Measured properties

compound	reflectance (measured) [%]
Mo (at 10000 nm, polished, converted from hemispherical illumination, 5° viewing, 294 K)	95.5